Measured properties

compound & method & monoclinic angle β [°] \\
\hline
Pb5Fe2(VO4)2O4 (heyite) & experiment & 112 \\
FeSO4F (monoclinic, chemically delithiated from LiFeSO4F) & experiment & 119.76 \\
Mn4K2P10O30(H2O)18 & experiment & 105.12 \\
As2S3 (As2S3 type (D5_f)) & experiment & 109.76 \\
Ca2Y2Al4(SiO4)4O2(OH)2 (pilawite-(Y), natural mineral) & experiment & 90.61 \\
Ca3SiO5 (monoclinic, stabilised by dissolved Al2O3 and MgO) & experiment & 94.6 \\
K5Nd(MoO4)4 & experiment & 103.98 \\
ZnFe2(SeO3)4 (monoclinic) & experiment & 92.27 \\
KBe2(BO3)F2 & experiment & 112.8 \\
Mn2Fe2Al2(PO4)4(OH)2(H2O)8 (rittmanite) & experiment & 112.82 \\
Pu (β, monoclinic) & experiment & 92.54 \\
Cs2KFe(CN)6 (P21/n setting, 85 K) & experiment & 90.49 \\
Na2SnS3 (α (low-temperature), monoclinic) & experiment & 99.47 \\
XeF(RuF6) (monoclinic) & experiment & 90.68 \\
Na6Si2Te6 (K6Sn2Te6 type) & experiment & 119.71 \\
V0.94Ti0.06O2 (M1, 298 K) & experiment & 122.66 \\
CaBe3P2O8(OH)2(H2O)4 (weinebeneite) & experiment & 95.8 \\
SrGa2As2 (monoclinic, 200 K) & experiment & 95.699 \\
Rb2Zn(H2O)6(SO4)2 & experiment & 105.93 \\
CaMg(SiO3)2 (diopside, 298 K) & experiment & 105.93 \\
CdY4S7 (Y5S7 type) & experiment & 106 \\
MoF5 & experiment & 94.35 \\
Na3H(SO4)2 & experiment & 108.8 \\
Gd4I5C & experiment & 103.3 \\